Experimental results

[lab-measured] Al (553 K): elastic constant C44 = 24 GPa
[lab-measured] AgCl: elastic constant C44 = 6.2 GPa
[lab-measured] BaF2: elastic constant C44 = 25 GPa
[lab-measured] RbCl (Fm-3m, rocksalt, low-temperature limit): elastic constant C44 = 4.7 GPa